BC4N (cubic, nanostructured bulk) by measurement -> unit cell a = 3.586 Å
ThMn2 (P63/mmc, C14) by measurement -> unit cell a = 5.48 Å, c = 8.95 Å
UNi2 (P63/mmc, C14) by measurement -> unit cell a = 4.966 Å, c = 8.252 Å
Dy (α′ orthorhombic (α′Dy type), 86 K) by measurement -> unit cell a = 3.595 Å, b = 6.184 Å, c = 5.678 Å
Y0.33TaO3 (monoclinic perovskite, monoclinic, gamma = 90.9 deg) by measurement -> unit cell a = 3.82 Å, b = 3.83 Å, c = 7.74 Å
MnSiN2 (β-NaFeO2 type) by measurement -> unit cell a = 5.248 Å, b = 6.511 Å, c = 5.07 Å
PbMoO4 (I41/a, powder, scheelite, 623 K) by measurement -> unit cell a = 5.457 Å, c = 12.207 Å
K3NaAl4Si4O16 (P63, tetrakalsilite) by measurement -> unit cell a = 20.513 Å, c = 8.553 Å